Measured properties

ThO2 (ceramic, 1273 K) | measured | thermal conductivity 3.3 W/(m K)
ZrSiO4 (ceramic, zircon, 673 K) | measured | thermal conductivity 5.02 W/(m K)
H2O (ice, 269 K) | measured | thermal conductivity 2.01 W/(m K)
SiC (4H, semi-insulating, along c, 300 K) | measured | thermal conductivity 324 W/(m K)
SrTiO3 (polycrystal, 6% porosity, 300 K) | measured | thermal conductivity 7.2 W/(m K)
K2Bi7.2Sb0.8Se13 (total, oriented ingot, not corrected for radiation loss, 298 K) | measured | thermal conductivity 1.9 W/(m K)
Pb (fcc, 273 K) | measured | thermal conductivity 35 W/(m K)
Bi2S3 (polycrystal, undoped, spark plasma sintered, total, 323 K) | measured | thermal conductivity 0.92 W/(m K)